When KBr (polaron mass) is measured, the electron mass is 0.7 m_e. When Ge (density-of-states, per valley, 300 K) is measured, the electron mass is 0.22 m_e. Researchers measured PbS (density-of-states) and found that its electron mass is 0.16 m_e. When Mg2Si (Fm-3m, antifluorite) is measured, the electron mass is 0.5 m_e.